[measured] CdS (P63mc, wurtzite, low-temperature limit, calorimetric): Debye temperature = 215 K
[measured] Cd (limit as T approaches 0 K): Debye temperature = 209 K
[measured] C8K: Debye temperature = 374 K
[measured] B (fit at T near theta/2, calorimetric): Debye temperature = 1220 K
[measured] Y2C3 (low-Tc phase, Tc 10.0 K, calorimetric): Debye temperature = 557 K
[measured] Ni: Debye temperature = 460 K
[measured] Fe (from specific heat at very low temperatures, calorimetric): Debye temperature = 464 K
[measured] LiF (low-temperature limit, T^3 region, calorimetric): Debye temperature = 750 K
[measured] Al (Debye-model fit to specific heat, calorimetric): Debye temperature = 396 K
[measured] Ni (from Mössbauer recoilless fraction): Debye temperature = 406 K
[measured] Rh (low temperature limit): Debye temperature = 480 K
[measured] SiC (F-43m, 3C, 300 K): Debye temperature = 1200 K